Experiments find that Cd (cph) has a superconducting temperature of 0.518 K.
Experiments find that DyBa2Cu3O7 (film, MBE film on (100) Zr-based substrate) has a superconducting temperature of 87 K.
Experiments find that Nb58Rh42 (amorphous, liquid-quenched) has a superconducting temperature of 4.7 K.
Experiments find that NbN (Fm-3m, film, B1, highest among sputtered films, main transition) has a superconducting temperature of 16.6 K.